Experimental results

## Fe (γ, grain boundary)
Experimental results
grain-boundary energy: 0.76 J/m²

## Ni (fcc, high-angle)
Experimental results
grain-boundary energy: 0.866 J/m²

## Fe0.9935P0.0065 (polycrystal, δ, average high-angle boundary, free energy, 1723 K)
Experimental results
grain-boundary energy: 0.1 J/m²

## Cr (polycrystal, average high-angle boundary, free energy, 1673 K)
Experimental results
grain-boundary energy: 0.92 J/m²

## Cu (grain boundary)
Experimental results
grain-boundary energy: 0.62 J/m²

## Ag (high-angle boundary)
Experimental results
grain-boundary energy: 0.4 J/m²

## Fe (fcc)
Experimental results
grain-boundary energy: 0.79 J/m²

## Cu (random high-angle boundary, 1198 K)
Experimental results
grain-boundary energy: 0.625 J/m²

## Au (fcc, twin boundary on (111))
Experimental results
grain-boundary energy: 0.015 J/m²

## Fe (polycrystal, δ, average high-angle boundary, free energy, 1723 K)
Experimental results
grain-boundary energy: 0.468 J/m²